Laboratory data

Q: What unit cell has been measured for Os (hexagonal, 0 K)?
A: a = 2.732 Å, c = 4.315 Å.

Q: What unit cell has been measured for Sm2O3 (B-type)?
A: a = 14.18 Å, b = 3.636 Å, c = 8.824 Å.

Q: What unit cell has been measured for Hg2SnSe4 (I-4, thiogallate (defect chalcopyrite))?
A: c = 11.557 Å.

Q: What unit cell has been measured for TlB(CN)4 (tetragonal)?
A: a = 7.066 Å, c = 14.679 Å.

Q: What unit cell has been measured for Mn85.5Si14.5 (R-3)?
A: a = 10.87 Å, c = 19.18 Å.

Q: What unit cell has been measured for CoU (CoU type)?
A: a = 6.356 Å.

Task: give the experimental result for BaF2 (Fm-3m, CaF2 type (C1)).
Answer: unit cell a = 6.18 Å

Task: give the experimental result for Ni10P3Sn5 (Ni10P3Sn5 type, triclinic).
Answer: unit cell c = 10.09 Å